composition	activation energy of diffusion (measured) [eV]
ZnSiP2 (I-42d, for Cu, 900 to 1100 K)	1
Si3N4 (amorphous, film, self-diffusion, isotopic multilayer, relaxed state, for N, 1223 to 1523 K)	3.6
Cr2O3 (for O)	4.38
TiH1.63 (γ, for H)	0.54
GaAs (for Cu)	0.5
HfC (for Hf)	7.927
NbC (for C, 1920 to 3110 K)	3.3217
NiFe2O4 (Fd-3m, spinel, 18O tracer, for O)	2.65